Laboratory data

MgSiO3 (at 589 nm, clinoenstatite, synthetic, middle principal value) was studied experimentally, and its refractive index equals 1.652. ZnGeP2 (tetragonal, along c, 293 K) was studied experimentally, and its refractive index equals 3.2786. LiNbO3 (R3c, at 420 nm, in the basal plane, 298 K) was studied experimentally, and its refractive index equals 2.4144. As measured, NaNO2 (typical value, greatest principal value) is found to have a refractive index of 1.651. H2O (at 589 nm, ice I, along c, 270 K) was studied experimentally, and its refractive index equals 1.3104. Na0.784Ca0.216Al1.216Si2.784O8 (at 589 nm, plagioclase (oligoclase), low-temperature, least principal value) was studied experimentally, and its refractive index equals 1.539. CaFe0.7Mg0.3(SiO3)2 (at 589 nm, ferrosalite (monoclinic pyroxene), middle principal value) was studied experimentally, and its refractive index equals 1.719. As measured, Ce2(MoO4)3 (at 589 nm) is found to have a refractive index of 2.01. As measured, CdSe (P63mc, at 1400 nm, wurtzite, in the basal plane, 300 K) is found to have a refractive index of 2.5. SiO2 (amorphous, at 2300 nm, fused silica, Corning 7940) was studied experimentally, and its refractive index equals 1.433. As measured, MgSO4(H2O)7 (at 718 nm, middle principal value, 293 K) is found to have a refractive index of 1.4518. CaFeSi2O6 (C2/c, at 589 nm, hedenbergite, greatest principal value) was studied experimentally, and its refractive index equals 1.771. As measured, LiNb0.19Ta0.81O3 (at 589.3 nm, along c, 293 K) is found to have a refractive index of 2.1986. As measured, Al (film, at 380 nm, vacuum-evaporated, 1961 high-purity film) is found to have a refractive index of 0.37. Ca2BaSi3O9 (P-1, at 589 nm, walstromite, middle principal value) was studied experimentally, and its refractive index equals 1.684. RbFe3(SO4)2(OH)6 (at 589 nm, middle principal value) was studied experimentally, and its refractive index equals 1.805. As measured, Al (at 532 nm, 298 K) is found to have a refractive index of 0.85. HBO2 (Pnma, at 589 nm, orthorhombic, HBO2-III, greatest principal value) was studied experimentally, and its refractive index equals 1.507. Ca3Be2Si3O10(OH)2 (P42/n, at 589 nm, aminoffite, in the basal plane) was studied experimentally, and its refractive index equals 1.647. SiO2 (amorphous, at 405 nm, fused quartz, Homosil/Herasil/Infrasil) was studied experimentally, and its refractive index equals 1.4697. KZr2(PO4)3 (R-3c, at 589 nm, kosnarite, in the basal plane) was studied experimentally, and its refractive index equals 1.656. As measured, Pt(NH3)2(NO2)Br (isomer with NH3 trans to NH3, middle principal value) is found to have a refractive index of 1.822. CsHo(SO4)2(H2O)4 (P21/c, at 665 nm, least principal value) was studied experimentally, and its refractive index equals 1.534. LiNbO3 (n0) was studied experimentally, and its refractive index equals 2.286.